Measured properties

Measurements on Ni3B (orthorhombic) yield a unit cell of a = 4.39 Å, b = 5.21 Å.